Laboratory data

composition, source, hyperfine field [T]
"SrFe11O19 (P63/mmc, powder, magnetoplumbite, 2b site, nominal Fe-deficient composition, for Fe, 298 K)", measured, 41.3